{"formula": "Fe0.525Cr0.475", "source": "experimental", "saturation moment per atom [μB]": 0.98}
{"formula": "Co", "source": "experimental", "saturation moment per atom [μB]": 1.7}
{"formula": "Gd (high purity)", "source": "experimental", "saturation moment per atom [μB]": 7.63}
{"formula": "BiMnO3 (film, on SrTiO3, grown at 0.2 mbar oxygen, 5 K)", "source": "experimental", "saturation moment per atom [μB]": 0.556}
{"formula": "Fe2CrO4 (spinel)", "source": "experimental", "saturation moment per atom [μB]": 0.343}
{"formula": "CrO2 (tetragonal, low temperature)", "source": "experimental", "saturation moment per atom [μB]": 0.667}
{"formula": "GdNi3", "source": "experimental", "saturation moment per atom [μB]": 1.64}
{"formula": "Nd(Co0.89Fe0.11)9Si2 (I41/amd, polycrystal, BaCd11-derived tetragonal, 4.2 K)", "source": "experimental", "saturation moment per atom [μB]": 0.9975}
{"formula": "NiMnSb (0 K)", "source": "experimental", "saturation moment per atom [μB]": 1.22}
{"formula": "MgFe2O4 (0 K)", "source": "experimental", "saturation moment per atom [μB]": 0.157}
{"formula": "Co (extrapolated to 0 K, 0 K)", "source": "experimental", "saturation moment per atom [μB]": 1.728}
{"formula": "YbNiSn (Pnma, TiNiSi type, ordered moment)", "source": "experimental", "saturation moment per atom [μB]": 0.283}
{"formula": "Ni2MnGa (film, extrapolated to 0 K, residual atomic disorder)", "source": "experimental", "saturation moment per atom [μB]": 0.875}
{"formula": "Co2FeAl (bulk)", "source": "experimental", "saturation moment per atom [μB]": 1.24}
{"formula": "Ni0.9337Rh0.0663 (from spontaneous magnetization)", "source": "experimental", "saturation moment per atom [μB]": 0.621}
{"formula": "Pt0.799Co0.201", "source": "experimental", "saturation moment per atom [μB]": 0.59}
{"formula": "Fe0.65Co0.35 (cubic, low temperature)", "source": "experimental", "saturation moment per atom [μB]": 2.46}
{"formula": "ZrZn2", "source": "experimental", "saturation moment per atom [μB]": 0.05}
{"formula": "UGe2 (orthorhombic, as T approaches 0 K, along a)", "source": "experimental", "saturation moment per atom [μB]": 0.493}
{"formula": "CuCr2O4 (tetragonally distorted normal spinel, approximate value)", "source": "experimental", "saturation moment per atom [μB]": 0.071}
{"formula": "GdFe2 (Fd-3m, C15 Laves phase)", "source": "experimental", "saturation moment per atom [μB]": 1.18}
{"formula": "Y2Ni17", "source": "experimental", "saturation moment per atom [μB]": 0.242}
{"formula": "Gd0.8Dy0.2Co5", "source": "experimental", "saturation moment per atom [μB]": 0.187}
{"formula": "Nd5Fe2B6 (at 4.6 T, 5 K)", "source": "experimental", "saturation moment per atom [μB]": 0.831}